Tl2GeS3 (E_g = 2.3 eV) is a semiconductor. What is the band gap of zinc germanium diarsenide (ZnGeAs2)? It is around 1.15 eV.